Measurements on Au0.87Fe0.13 (quenched spin-glass alloy, Curie-Weiss fit just above T0) yield a Curie-Weiss temperature of 40 K.

By experiment, one obtains for Gd5Pd2 a Curie-Weiss temperature of 333 K.

By experiment, one obtains for NaHoMnWO6 (P21) a Curie-Weiss temperature of -20 K.

By experiment, one obtains for ErNiAl a Curie-Weiss temperature of 6 K.

By experiment, one obtains for HoCo2B2C a Curie-Weiss temperature of -15.2 K.

By experiment, one obtains for Mn2O3 a Curie-Weiss temperature of -188 K.

By experiment, one obtains for CeB6 (Pm-3m, CaB6 type) a Curie-Weiss temperature of -76 K.

By experiment, one obtains for Dy2(SO4)3(H2O)8 (from data 14.3-289.8 K) a Curie-Weiss temperature of -1.5 K.

By experiment, one obtains for ErBa2Cu3O7 (oxygen deficiency delta unspecified; Curie-Weiss fit) a Curie-Weiss temperature of -12 K.

Measurements on CeOsSi3 (BaNiSn3 type) yield a Curie-Weiss temperature of -106 K.

Measurements on GdCu4Ag (F-43m, polycrystal, AuBe5 type) yield a Curie-Weiss temperature of -7 K.

Measurements on ZnFe0.6Mn0.6Ga0.8O4 (spinel) yield a Curie-Weiss temperature of -110 K.